Measured properties

Q: What birefringence has been measured for Mg2Al4Si5O18 (at 589 nm, cordierite)?
A: 0.011.

Q: What birefringence has been measured for ZnGeP2 (at 10600 nm)?
A: 0.04.

Q: What birefringence has been measured for (NH4)2Mg(SO4)2(H2O)6 (at 589 nm, boussingaultite)?
A: 0.01.

Task: give the experimental result for KAlSi3O8 (at 589 nm, orthoclase, maximum birefringence).
Answer: birefringence 0.006

Task: give the experimental result for BaB2O4 (R3c, at 1014 nm, β).
Answer: birefringence 0.113

Q: What birefringence has been measured for Al2SiO5 (at 589 nm, kyanite)?
A: 0.019.

Task: give the experimental result for FeO(OH) (at 589 nm, goethite, gamma minus alpha).
Answer: birefringence 0.14

Task: give the experimental result for Mg(OH)2 (at 589 nm, brucite).
Answer: birefringence 0.015